compound & method & refractive index \\
\hline
MgSiO3 (amorphous, at 589 nm, glass) & experiment & 1.5802 \\
Y2Pt3(CN)12(H2O)21 (at 589 nm, middle principal value) & experiment & 1.6 \\
Ca3Fe2(SiO4)3 (at 589 nm, andradite) & experiment & 1.888 \\
Al2O3 (film, rf sputtered film, Al2.1O3 with about 5 at% Ar) & experiment & 1.66 \\
HoFeO3 (at 502200 nm, orthoferrite, at 597 GHz, along b, 300 K) & experiment & 4.78 \\
ZnSO4(H2O)7 (at 656 nm, orthorhombic, greatest principal value) & experiment & 1.4812 \\
Sb2O3 (at 589 nm, senarmontite, natural mineral) & experiment & 2.087 \\
ZnS (F-43m, at 500 nm, sphalerite) & experiment & 2.42 \\